SrMg3SiN4
Bandgap: 3.9 eV

MgSiN2
Bandgap: 5.6 eV

La5Si3
Bandgap: 0 eV

Mn15Si26
Bandgap: 0.7 eV